Lutetium sesquicarbide is a metallic conductor, and has no energy gap.

Cerium nickel borocarbide (CeNi₂B₂C) is a metallic conductor, and has no energy gap.